Measured properties

Q: What formation enthalpy has been measured for Mn2O3 (298 K)?
A: -228.4 kcal/mol.

Task: give the experimental result for Cu2O.
Answer: formation enthalpy -40 kcal/mol

Task: give the experimental result for MnCO3.
Answer: formation enthalpy -218.2 kcal/mol

Task: give the experimental result for TiBr2 (298 K).
Answer: formation enthalpy -95 kcal/mol

Q: What formation enthalpy has been measured for InI3 (298 K)?
A: -57 kcal/mol.

Q: What formation enthalpy has been measured for NH2OH (solid)?
A: -27.6 kcal/mol.

Q: What formation enthalpy has been measured for Ag2C2?
A: 87.15 kcal/mol.

Task: give the experimental result for CdO (cubic, 298 K).
Answer: formation enthalpy -60.86 kcal/mol

Task: give the experimental result for Fe2O3 (R-3c, hematite, 298 K).
Answer: formation enthalpy -196.5 kcal/mol

Task: give the experimental result for NH4BrO3 (solid, 298 K).
Answer: formation enthalpy -49 kcal/mol

Task: give the experimental result for FePO4(H2O)2 (298 K).
Answer: formation enthalpy -440.8 kcal/mol

Q: What formation enthalpy has been measured for Ga2S3 (298 K)?
A: -122.8 kcal/mol.

Q: What formation enthalpy has been measured for As2Te3 (298 K)?
A: -9 kcal/mol.

Task: give the experimental result for MgCrO4.
Answer: formation enthalpy -318.3 kcal/mol

Task: give the experimental result for HgTe (298 K).
Answer: formation enthalpy -7.6 kcal/mol

Task: give the experimental result for BeCl2 (α, 298.15 K).
Answer: formation enthalpy -117.3 kcal/mol